| Crystal | Eg (eV) |
|---|---|
| CuScO₂ | 3.5 |
| Zn₄B₆O₁₃ | 5.8 |